When Fe3O4 (Fd-3m, magnetite, K' fixed at 4) is measured, the bulk modulus is 186 GPa.